Experimental results

- CrSe (hexagonal, 298 K): density (measured) 6.1 g/cm³
- ThGe (theoretical): density (measured) 9.17 g/cm³
- CoSO4(H2O)7 (bieberite, relative to water at 25 C, 298 K): density (measured) 1.948 g/cm³
- Cu (electrolytic copper, from specific gravity, 293 K): density (measured) 8.89 g/cm³
- Al2O3 (ceramic, hot pressed, zero porosity, 99.5 wt% pure): density (measured) 3.97 g/cm³
- CuCe3SiS7 (hexagonal, X-ray density from lattice parameters): density (measured) 4.673 g/cm³
- Rb2MnGe3S8 (orthorhombic, calculated from X-ray cell): density (measured) 3.121 g/cm³
- Nb5Si3 (α): density (measured) 7.2 g/cm³